Measured properties

[lab-measured] BaTiO3 (ceramic, poled along 3): piezoelectric coefficient e31 = -4.35 C/m²